- Cu (2p3/2, relative to Fermi level, for Cu): core-level binding energy (measured) 932.53 eV
- Bi24O31Br10 (powder, 3d5/2, C 1s at 284.6 eV, nanosheets, for Br): core-level binding energy (measured) 67.9 eV
- Cr (2p3/2, for Cr): core-level binding energy (measured) 574.3 eV
- MoS2 (3d5/2, referenced to Au 4f7/2 = 83.8 eV, for Mo): core-level binding energy (measured) 228.9 eV